[measured] PbI2 (P-3m1, 2H): unit cell = a = 4.56 Å, c = 6.98 Å